compound & method & heat of fusion [kJ/mol] \\
\hline
SrTe & experiment & 57 \\
Au & experiment & 12.78 \\
S (monoclinic, at 388.36 K) & experiment & 1.718 \\
PH3 (cubic) & experiment & 1.13 \\
Nb2O5 (α) & experiment & 102.93 \\
Ge (cubic) & experiment & 36.94 \\
Rb (Im-3m, bcc) & experiment & 2.19 \\
Ta2O5 (orthorhombic) & experiment & 120.1 \\
TlF & experiment & 13.8 \\
DyCl3 (monoclinic) & experiment & 25.5 \\
Sm (bcc) & experiment & 8.6 \\
Br2 (solid) & experiment & 10.8 \\
Au & experiment & 12.9 \\
MgSO4 & experiment & 14.6 \\
Ga2O3 & experiment & 109 \\
Al2O3 & experiment & 107.5 \\